composition & method & refractive index \\
\hline
SiO (film) & experiment & 1.8 \\
Al6Si2O13 (at 589 nm, mullite, single listed value) & experiment & 1.67 \\
KAlSi3O8 (at 589 nm, microcline, mean refractive index of birefringent crystal) & experiment & 1.52 \\
KCl (at 200 nm, cubic, 298 K) & experiment & 1.717 \\
ZnCO3 (R-3c, at 589 nm, smithsonite, greatest principal value) & experiment & 1.841 \\
Ag (film, at 2500 nm, indicative, varies with preparation) & experiment & 0.833 \\
Ag (film, at 370 nm) & experiment & 0.06 \\
SiC (at 589 nm, carborundum, in the basal plane) & experiment & 2.654 \\
Mg7Si8O22(OH)2 (Pnma, at 589 nm, anthophyllite, middle principal value) & experiment & 1.605 \\
ZrSiO4 (amorphous, at 589 nm, low-type natural zircon) & experiment & 1.79 \\
AlBe(OH)SiO4 (at 589 nm, euclase, middle principal value) & experiment & 1.658 \\
Al2O3 (at 4000 nm, sapphire, in the basal plane, 295 K) & experiment & 1.675 \\
SiO2 (at 589 nm, quartz, mean of principal indices) & experiment & 1.551 \\
(NH4)2Fe(SO4)2(H2O)6 (at 589 nm, Tutton's salt, least principal value) & experiment & 1.487 \\
Pb3Bi0.1Nb2O8.15 (in the basal plane) & experiment & 2.605 \\
Ca4Al2Fe2O10 (at 589 nm, middle principal value) & experiment & 2.01 \\